Reported measurements

compound	refractive index (experimental)
ZnS (visible)	2.33
ZnSiF6(H2O)6 (at 486.1 nm, hexagonal, along c)	1.3992
Be3Ca4Zn2(PO4)6(H2O)9 (at 589 nm, middle principal value)	1.56
KSm(SO4)2(H2O) (P21/c, at 591 nm, middle principal value, 298 K)	1.578
AlAs (F-43m, at 570 nm, zincblende, near band-gap wavelength)	3.2
MgCl2 (at 589 nm, hexagonal, higher of two listed values)	1.67
CaV2P2O10(H2O)5 (at 589 nm, sincosite, in the basal plane)	1.68
ZnO (at 750 nm, hexagonal, along c)	1.9821
PbSiO3	2.01
CaMgSi2O6 (at 589 nm, diopside, least principal value)	1.6727
Al2SiO5 (Pnnm, at 589 nm, andalusite, middle principal value)	1.638
K2PtCl4 (middle principal value)	1.682
BeAl2O4 (at 589 nm, chrysoberyl, alexandrite variety)	1.75
AlO(OH) (amorphous, at 589 nm, IV)	1.565
Ca5(PO4)3F (at 589 nm, fluorapatite, along c)	1.6417
PbO2 (at 589 nm, plattnerite, single value)	2.229
MgF2 (polycrystal, at 3000 nm)	1.36
C (amorphous, film, approximate, ion-beam deposited from 300 or 600 eV C+, 298 K)	2.4
Mg2Al2SiO5(OH)4 (at 589 nm, amesite, greatest principal value)	1.612
Na2SiO3 (at 589 nm, least principal value)	1.518
Cu (at 1000 nm, bulk copper)	0.1471
KY3F10 (Fm-3m, at 600 nm, cubic, 300 K)	1.4856
K5Nd(MoO4)4 (R-3m, palmierite, in the basal plane)	1.713
Li(N2H5)SO4 (at 546 nm, along a, 298 K)	1.5378
Li2CO3 (at 589 nm, monoclinic, greatest principal value)	1.57
PbFe3(AsO4)(SO4)(OH)6 (R-3m, at 589 nm, beudantite, in the basal plane)	1.957
Cu2Pb2Si5O14(H2O)14 (at 589 nm, luddenite, greatest principal value)	1.867
SiO2 (P43212, at 589 nm, cristobalite (low, tetragonal), along c)	1.484
CaCuSi4O10 (P4/ncc, at 589 nm, cuprorivaite, along c)	1.59
C (diamond, approximate)	2.42
Cu2As2O7(H2O)3 (at 589 nm, geminite, middle principal value)	1.692
Ca6(CO3)1.58(Si2O7)0.21(OH)7Cl0.50(OH)0.08(H2O)0.42 (Pnma, at 589 nm, defernite, middle principal value)	1.58